Experimental results

Q: What density has been measured for In (initial density of shock-compression sample)?
A: 7.27 g/cm³.